Experimental results

## GdFeO3 (Pnma, orthorhombic Pbnm perovskite, ordering of Fe spins, canted, for Fe)
Measured results
Néel temperature: 661 K

## FeOOH (γ)
Measured results
Néel temperature: 50 K